Task: give the experimental result for GaAs (rounded to two digits, 298 K).
Answer: electron mobility 8000 cm²/(V s)

Q: What electron mobility has been measured for AlSb (F-43m, 4.7e+16 carriers per cm³, zincblende, n-type, Te-doped, 77 K)?
A: 700 cm²/(V s).

Q: What electron mobility has been measured for AgI (P63mc, β, wurtzite)?
A: 30 cm²/(V s).

Task: give the experimental result for Si (undoped, 300 K).
Answer: electron mobility 1400 cm²/(V s)

Task: give the experimental result for InAs (film, 1.4e+18 carriers per cm³, n-type, MBE heterostructure on semi-insulating GaAs).
Answer: electron mobility 8846 cm²/(V s)

Task: give the experimental result for In2O3 (film, hydrogen-doped (IO:H), Hall).
Answer: electron mobility 140 cm²/(V s)

Task: give the experimental result for SnO2 (film, 2.2e+20 carriers per cm³, F-doped, CVD at 250 C).
Answer: electron mobility 41.2 cm²/(V s)

Task: give the experimental result for In0.14Ga0.86N (film, 5e+18 carriers per cm³, in the basal plane, Hall, 300 K).
Answer: electron mobility 10 cm²/(V s)

Q: What electron mobility has been measured for Ga0.943Ge0.057N0.988 (film, 1.6e+16 carriers per cm³, wurtzite, n-type, polycrystalline, sputtered at 100 C, 120 W, Hall)?
A: 33 cm²/(V s).

Q: What electron mobility has been measured for In2O3 (film, 4.9e+20 carriers per cm³, oxygen-deficient, deposited at 150 °C on PET, 154 nm thick, Hall)?
A: 34 cm²/(V s).

Q: What electron mobility has been measured for Ge (undoped, 300 K)?
A: 3900 cm²/(V s).

Task: give the experimental result for GaAs (film, 6.6e+14 carriers per cm³, n-type vapour phase epitaxial, carriers given as N_D-N_A, Hall, 295 K).
Answer: electron mobility 8600 cm²/(V s)

Q: What electron mobility has been measured for Bi2Te3 (film, 2.7e+19 carriers per cm³, n-type, in film plane, mixed (00l) + (1011) orientation, 298 K)?
A: 62 cm²/(V s).

Q: What electron mobility has been measured for InSb?
A: 65000 cm²/(V s).

Q: What electron mobility has been measured for InP (film, 1e+16 carriers per cm³, n-type, unintentionally doped, MBE epitaxial layer, 300 K)?
A: 3100 cm²/(V s).

Task: give the experimental result for SnO2 (film, 4e+20 carriers per cm³, F-doped, spray-deposited on SiO2 underlayer, Hall).
Answer: electron mobility 35 cm²/(V s)

Task: give the experimental result for GaN (298 K).
Answer: electron mobility 1250 cm²/(V s)

Q: What electron mobility has been measured for GaN (P63mc, film, wurtzite, n-type, 3 um film on c-plane sapphire, AlN buffer, in the basal plane, Hall, 300 K)?
A: 325 cm²/(V s).

Q: What electron mobility has been measured for InP (film, 8.8e+13 carriers per cm³, n-type, VPE-grown, 77 K)?
A: 121050 cm²/(V s).

Task: give the experimental result for Ga2O3 (C2/m, film, 1.2e+18 carriers per cm³, β, Si-doped homoepitaxial (001) layer, Hall, 298 K).
Answer: electron mobility 88 cm²/(V s)

Task: give the experimental result for SiC (P63mc, 9e+17 carriers per cm³, 6H, n-type, sublimation-grown bulk).
Answer: electron mobility 105 cm²/(V s)

Task: give the experimental result for GaAs (film, high-purity epitaxial, maximum value, 77 K).
Answer: electron mobility 130000 cm²/(V s)

Task: give the experimental result for Si (pure material, approximate guide value, 300 K).
Answer: electron mobility 1500 cm²/(V s)

Q: What electron mobility has been measured for GaAs (film, 1.3e+15 carriers per cm³, n-type, Sn-doped epitaxial layer, 298 K)?
A: 7200 cm²/(V s).

Task: give the experimental result for InAs (highest experimental value, Hall, 300 K).
Answer: electron mobility 22600 cm²/(V s)

Task: give the experimental result for GaAs (film, 4.7e+15 carriers per cm³, n-type, unintentionally doped, (111) epitaxial on Czochralski spinel, Hall).
Answer: electron mobility 4200 cm²/(V s)

Q: What electron mobility has been measured for MnO (n-type, 298 K)?
A: 10 cm²/(V s).

Task: give the experimental result for InP (film, MOVPE layer, alkyl phosphorus source, 77 K).
Answer: electron mobility 12000 cm²/(V s)

Q: What electron mobility has been measured for Ga0.32In0.68As (6.2e+16 carriers per cm³, 77 K)?
A: 17500 cm²/(V s).

Task: give the experimental result for GaN (wurtzite, low doping, approximate, 298 K).
Answer: electron mobility 900 cm²/(V s)

Task: give the experimental result for ScN (film, 8.3e+20 carriers per cm³, n-type, single-crystalline layer, Hall).
Answer: electron mobility 28 cm²/(V s)

Q: What electron mobility has been measured for MoS2 (n-type)?
A: 100 cm²/(V s).